Laboratory data

In the laboratory, CaMn2(BeSiO4)3 (P21/c, trimerite, calculated from X-ray cell) shows a density of 3.507 g/cm³.
In the laboratory, Cu2SnTe3 (directly measured, not X-ray) shows a density of 6.23 g/cm³.
In the laboratory, Zn(OH)2 shows a density of 3.053 g/cm³.
In the laboratory, Ba2Ce(CO3)3F (P21/m, kukharenkoite-(Ce)) shows a density of 4.7 g/cm³.
According to lab measurements, Mg3As2 (Ia-3, Tl2O3 type) has a density of 3.148 g/cm³.
According to lab measurements, TiBr4 (Pa-3, cubic) has a density of 3.38 g/cm³.
In the laboratory, TiB2 shows a density of 4.5 g/cm³.
According to lab measurements, NaAlSi3O8 (P-1, low albite, 299 K) has a density of 2.62 g/cm³.